Measured properties

Experiment gives Fe5Si3 (η, 298 K) a standard entropy of 49.87 cal/(mol K).
Experiment gives NH4HF2 (solid, 298 K) a standard entropy of 27.61 cal/(mol K).
Experiments find that Ag2SO4 (298 K) has a standard entropy of 47.76 cal/(mol K).
Experiments find that Sr2MgSi2O7 (298 K) has a standard entropy of 56.62 cal/(mol K).
Experiments find that K2HPO4 (298 K) has a standard entropy of 42.8 cal/(mol K).
Experiment gives AlBr3 (298 K) a standard entropy of 43.1 cal/(mol K).
Experiments find that CoCl2 (R-3m, CdCl2 type, 298 K) has a standard entropy of 26.1 cal/(mol K).
Experiments find that In2Se3 (SOL-A, 298 K) has a standard entropy of 48.1 cal/(mol K).
Experiments find that HBO2 (298 K) has a standard entropy of 9 cal/(mol K).
Experiment gives TeO2 (Pbca, tellurite, 298.15 K) a standard entropy of 16.8 cal/(mol K).
Experiments find that Cu2S (298 K) has a standard entropy of 28.5 cal/(mol K).
Experiment gives NdS (298 K) a standard entropy of 17.61 cal/(mol K).